Laboratory data

[measured] Si (diamond, monovacancy, low temperature, radiation-induced defects): vacancy migration energy = 0.33 eV
[measured] Au: vacancy migration energy = 0.66 eV
[measured] Si (vacancy charge state 2+, for Si): vacancy migration energy = 0.32 eV
[measured] Fe0.992Ni0.008 (effective value in dilute alloy, from dislocation loop growth): vacancy migration energy = 1 eV
[measured] Cu (Fm-3m, fcc, monovacancy): vacancy migration energy = 0.72 eV
[measured] PbF2 (β, for F): vacancy migration energy = 0.27 eV
[measured] LiF (free vacancy, for Li): vacancy migration energy = 0.71 eV
[measured] Fe (Im-3m, α (bcc), paramagnetic): vacancy migration energy = 0.65 eV
[measured] PbCl2 (for Cl): vacancy migration energy = 0.3 eV
[measured] KCl (anion diffusion activation energy minus half the Schottky energy, for Cl): vacancy migration energy = 0.9 eV
[measured] Sn (single vacancy): vacancy migration energy = 0.68 eV
[measured] RbCl (enthalpy at elevated temperatures, for Cl): vacancy migration energy = 0.72 eV
[measured] Na2S (fluorite-type cubic, for Na): vacancy migration energy = 0.61 eV
[measured] AgBr (for Ag): vacancy migration energy = 0.325 eV
[measured] KCl (analysis without long-range Coulomb interactions, for K): vacancy migration energy = 0.79 eV
[measured] Bi (rhombohedral): vacancy migration energy = 0.5 eV
[measured] NaBr (anion vacancy, migration enthalpy, for Br): vacancy migration energy = 1.17 eV
[measured] AgBr (Fm-3m, sodium chloride structure, for Ag): vacancy migration energy = 0.35 eV
[measured] LiF (free vacancy, enthalpy, for Li): vacancy migration energy = 0.71 eV
[measured] Au0.7Ni0.3: vacancy migration energy = 1.1 eV
[measured] Al (single vacancy): vacancy migration energy = 0.62 eV
[measured] Ag0.7Zn0.3 (α, quasi-stationary stage kinetics, 203 to 343 K): vacancy migration energy = 0.56 eV
[measured] LiF (cation vacancy, anion contribution neglected, for Li): vacancy migration energy = 0.73 eV
[measured] Au (effective migration energy, quenched, 99.9999% pure): vacancy migration energy = 0.86 eV